When Zn3(VO4)2 (γ) is measured, the unit cell is a = 10.4 Å, b = 8.59 Å, c = 9.44 Å.